Reported measurements

According to lab measurements, Lu (4p3/2, for Lu) has a core-level binding energy of 359 eV.
According to lab measurements, TiO (Ti 2p3/2, for Ti) has a core-level binding energy of 454.9 eV.
According to lab measurements, Dy (4d, spin-orbit pair not separated, for Dy) has a core-level binding energy of 153.6 eV.
In the laboratory, ZrH1.6 (4p3/2, for Zr) shows a core-level binding energy of 28.1 eV.
In the laboratory, C3N4 (powder, graphitic, N 1s, sp2 nitrogen in C-N-C, for N, 298 K) shows a core-level binding energy of 398.8 eV.
According to lab measurements, Ga2O3 (C2/m, β, Ga 2p main line, UHV-cleaved, for Ga) has a core-level binding energy of 1119.3 eV.
According to lab measurements, Zn(OH)2 (O 1s, for O) has a core-level binding energy of 532 eV.
In the laboratory, V2O5 (film, V 2p, minor component of native passive layer on Ti6Al4V film, overlaps O 1s satellites, for V) shows a core-level binding energy of 516.7 eV.